Reported measurements

composition	activation energy of diffusion (experimental) [eV]
Ag0.68Cd0.32 (for Cd)	1.52
Fe (γ, for C)	1.4657